The conduction band of yttrium(III) oxide (Y2O3) lies 5.6 eV above its valence band.

YPd3 is a metal ($E_g$ = 0 eV).